zirconium monoboride
Band-gap energy: 0 eV

Zr2Co
Band-gap energy: 0 eV

zirconium(IV) selenide (ZrSe2)
Band-gap energy: 1.2 eV

Sb2Zr3
Band-gap energy: 0 eV